Experimental results

By experiment, one obtains for Mg (P63/mmc, polycrystal, hcp, dynamic, 99.80% purity, 293 K) a Young's modulus of 45 GPa.
By experiment, one obtains for Si3N4 (ceramic, engineering ceramic, approximate) a Young's modulus of 310 GPa.
Measurements on Cd (293 K) yield a Young's modulus of 50 GPa.
By experiment, one obtains for Al2O3 (α) a Young's modulus of 441 GPa.
By experiment, one obtains for Al2O3 (ceramic, sintered grade, density 3.9 g/cm3) a Young's modulus of 343 GPa.
By experiment, one obtains for Si (film, polycrystalline, 920 nm thick, LPCVD) a Young's modulus of 100 GPa.
By experiment, one obtains for SiC (ceramic, sintered, 810 K) a Young's modulus of 392 GPa.
By experiment, one obtains for Au (average value, isotropic, 298 K) a Young's modulus of 80 GPa.
By experiment, one obtains for TiC (cubic) a Young's modulus of 420 GPa.
By experiment, one obtains for SiC (ceramic) a Young's modulus of 434 GPa.
By experiment, one obtains for Ba0.05Yb0.2Co4Sb12 (skutterudite, n-type) a Young's modulus of 136 GPa.
By experiment, one obtains for LiCaAlF6 a Young's modulus of 110 GPa.